Experiments find that BeO (298 to 1273 K) has a linear thermal expansion coefficient of 9.8 10⁻⁶/K.